Values from experiment

## SiO2 (amorphous, film, thermal oxide, atmospheric steam, 900-1000 C)
Experimental results
refractive index: 1.4

## Si (amorphous, film, hydrogenated, 12% H2)
Experimental results
refractive index: 3.3

## Mg3(AsO4)2(H2O)8 (at 589 nm, hoernesite, middle principal value)
Experimental results
refractive index: 1.6

## Ca4Si3O9(OH)2 (at 589 nm, foshagite, greatest principal value)
Experimental results
refractive index: 1.6

## ZnS (F-43m, at 589 nm, sphalerite)
Experimental results
refractive index: 2.4

## RbSc(SO4)2 (at 589 nm, least principal value)
Experimental results
refractive index: 1.5

## Cu2O (at 632.8 nm)
Experimental results
refractive index: 2.9

## K2SO4 (at 589 nm, orthorhombic, least principal value, 298 K)
Experimental results
refractive index: 1.5

## CaB2O2(OH)4 (at 589 nm, vimsite, greatest principal value)
Experimental results
refractive index: 1.6

## PbO (Pbcm, at 589 nm, massicot)
Experimental results
refractive index: 2.6

## CaWO4 (at 589 nm, scheelite, along c)
Experimental results
refractive index: 1.9

## AlPO4(H2O)2 (at 589 nm, variscite, mean index)
Experimental results
refractive index: 1.6

## CaCl2(H2O)6 (P-31m, at 589 nm, trigonal, in the basal plane)
Experimental results
refractive index: 1.6

## Rb4Th(NCS)8 (at 589 nm, greatest principal value)
Experimental results
refractive index: 1.7

## Ca2B6O11(H2O)7 (P-1, at 589 nm, meyerhofferite, least principal value)
Experimental results
refractive index: 1.5

## SiO2 (quartz, average, nominally visible light, 298 K)
Experimental results
refractive index: 1.6

## Zn3(AsO4)2(H2O)8 (C2/m, at 589 nm, koettigite, natural crystal, some Co and Ni for Zn, middle principal value)
Experimental results
refractive index: 1.6

## CoSO4(H2O)5 (at 589 nm, triclinic, middle principal value)
Experimental results
refractive index: 1.5

## InP (F-43m, sphalerite)
Experimental results
refractive index: 3.1

## PbSe (at 1060 nm)
Experimental results
refractive index: 4.6

## Sb (at 1000 nm, thin-film databook value)
Experimental results
refractive index: 3.4

## BaTiO3 (at 450 nm, in the basal plane)
Experimental results
refractive index: 2.6

## SiO2 (amorphous, at 1060 nm, fused silica, relative to air)
Experimental results
refractive index: 1.4

## PbF2 (at 589 nm, 9-coordinate polymorph)
Experimental results
refractive index: 1.8

## TeO2 (at 671 nm, tellurite, middle principal value)
Experimental results
refractive index: 2.2

## LiAlSi2O6 (at 589 nm, β-spodumene, along c)
Experimental results
refractive index: 1.5

## MgF2 (at 104.8 nm)
Experimental results
refractive index: 1.2

## MgAlBO4 (at 589 nm, middle principal value)
Experimental results
refractive index: 1.7

## Al2SiO5 (Pnnm, at 589 nm, andalusite, extrapolated to pure composition, middle principal value)
Experimental results
refractive index: 1.6

## K2Mg2(SO4)3 (P213, at 671 nm, langbeinite, natural, Hall, Tyrol)
Experimental results
refractive index: 1.5

## AlAs (at wavelength near the band-gap wavelength, 298 K)
Experimental results
refractive index: 3.2

## CaFeSiO4 (at 589 nm, least principal value)
Experimental results
refractive index: 1.7